Laboratory data

As measured, Ta2O5 (film, anodized or evaporated) is found to have a breakdown field of 6 MV/cm.
CaF2 (film, epitaxial on Si) was studied experimentally, and its breakdown field equals 1 MV/cm.
As measured, Si3N4 (amorphous, film, pyrolytic film from SiCl4 + NH3, deposited at 950 C) is found to have a breakdown field of 10 MV/cm.
As measured, ZnS (film, d-c, evaporated film) is found to have a breakdown field of 0.2 MV/cm.
As measured, Gd2O3 (film, at 5 mA/cm2, high-temperature MBE film on n-GaN) is found to have a breakdown field of 0.1 MV/cm.
As measured, KCl (298 K) is found to have a breakdown field of 1 MV/cm.
TiO2 (typical dielectric strength of material) was studied experimentally, and its breakdown field equals 0.02 MV/cm.
As measured, Si3N4 (amorphous, film, CVD or sputtered) is found to have a breakdown field of 10 MV/cm.
SiO2 (amorphous, film, CVD from SiCl2H2+N2O at 900 C, contains Cl) was studied experimentally, and its breakdown field equals 10 MV/cm.
As measured, BN (polycrystal, hexagonal, pyrolytic BN, 298 K) is found to have a breakdown field of 0.56 MV/cm.
As measured, Al2O3 (film, spin-coated from solution) is found to have a breakdown field of 2.8 MV/cm.
As measured, AlN (film, partly crystalline film on GaN, MIS structure, low-temperature growth) is found to have a breakdown field of 1 MV/cm.
As measured, Si3N4 (amorphous, film, approximate, leakage-current breakdown, film on SiC) is found to have a breakdown field of 5 MV/cm.
Pb(Zr0.52Ti0.48)O3 (film, doped with 5 mol% Nb, sol-gel, single phase) was studied experimentally, and its breakdown field equals 3 MV/cm.
KF (average of several sources, depends on thickness and test geometry, 298 K) was studied experimentally, and its breakdown field equals 1.9 MV/cm.
SiO2 (amorphous, film) was studied experimentally, and its breakdown field equals 15 MV/cm.
As measured, GdScO3 (film, epitaxial film) is found to have a breakdown field of 1.2 MV/cm.
GaN was studied experimentally, and its breakdown field equals 2.4 MV/cm.
As measured, Si3N4 (amorphous, film, approximate value) is found to have a breakdown field of 10 MV/cm.
NaCl (298 K) was studied experimentally, and its breakdown field equals 1.5 MV/cm.
As measured, Al2O3 (ceramic) is found to have a breakdown field of 0.12 MV/cm.
SiO2 (amorphous, quartz glass, transparent quartz glass, 873 K) was studied experimentally, and its breakdown field equals 0.06 MV/cm.
As measured, MgF2 (film, evaporated film) is found to have a breakdown field of 2 MV/cm.
Al2O3 (ceramic, 96% purity) was studied experimentally, and its breakdown field equals 0.1 MV/cm.